Experimental results

compound & method & magnetic order \\
\hline
K2FeF5 (quasi-one-dimensional) & experiment & antiferromagnetic \\